Values from experiment

- (NH4)2MnF5 (at 589 nm, middle principal value): refractive index (measured) 1.464
- KAl2(PO4)2OH(H2O)2 (at 589 nm, orthorhombic, greatest principal value): refractive index (measured) 1.547
- Al2(SO4)3(H2O)17 (P-1, at 589 nm, alunogen, greatest principal value): refractive index (measured) 1.473
- MgSO4(H2O)7 (P212121, at 589 nm, epsomite, greatest principal value): refractive index (measured) 1.461
- ZnS (at 633 nm, uniaxial crystal, along c): refractive index (measured) 2.356
- UO2SO3(H2O)3 (at 589 nm, greatest principal value): refractive index (measured) 1.69
- As2Se3 (amorphous, at 8000 nm, vitreous): refractive index (measured) 2.77
- S (at 671 nm, orthorhombic, least principal value, 293 K): refractive index (measured) 1.9398
- Si (amorphous, film, at 3000 nm): refractive index (measured) 3.4
- KNbO3 (long-wavelength electronic limit n_inf, extrapolated, least principal value): refractive index (measured) 2.102
- Ca1.01Fe5.36Mg0.71Mn0.01Si1.96P1.98O16 (R-3m, at 589 nm, harrisonite, in the basal plane): refractive index (measured) 1.77
- CaTiSiO5 (C2/c, at 486.1 nm, titanite, least principal value): refractive index (measured) 1.9034
- LaF3 (at 435.83 nm, along c): refractive index (measured) 1.6095
- NaAlSiO4 (at 589 nm, nepheline, along c): refractive index (measured) 1.542
- Si2N2O (Cmc21, at 589 nm, sinoite, greatest principal value): refractive index (measured) 1.855
- PbCrO4 (at 589 nm, crocoite, anisotropic crystal): refractive index (measured) 2.42
- NaAlSi3O8 (at 589 nm, albite, natural, Ab 98.4 An 0.4 Or 1.2 mol%, least principal value): refractive index (measured) 1.5283
- CaSO4(H2O)2 (C2/c, at 589 nm, gypsum, fine-grained natural sample, greatest principal value): refractive index (measured) 1.531
- KNO3 (nitre, visible light, greatest principal value): refractive index (measured) 1.514
- PbMoO4 (at 632.8 nm): refractive index (measured) 2.36
- NaCl (at 20000 nm, 293 K): refractive index (measured) 1.3831
- Li3Na3(AlF6)2 (at 589 nm, cubic): refractive index (measured) 1.3395
- Be3Al2Si6O18 (at 589 nm, beryl, natural emerald, Chivor, Colombia, in the basal plane): refractive index (measured) 1.577
- BaTi0.97Fe0.03O3 (film, at 532 nm): refractive index (measured) 2.14
- BeAl2O4 (alexandrite (chrysoberyl), Cr-doped, along c): refractive index (measured) 1.7346
- Gd3Ga5O12 (Ia-3d, at 632.8 nm, garnet): refractive index (measured) 1.97
- AsS (at 589 nm, realgar, anisotropic crystal): refractive index (measured) 2.6
- NaBeSi3O7(OH) (at 656 nm, eudidymite, greatest principal value): refractive index (measured) 1.5497
- Ta (at 580 nm, thin-film databook value): refractive index (measured) 2.05
- Y2(SO4)3(H2O)8 (monoclinic): refractive index (measured) 1.543
- ZrO2 (at 683 nm, cubic, cubic phase retained at room temperature): refractive index (measured) 2.149
- Ge (298 K): refractive index (measured) 3.99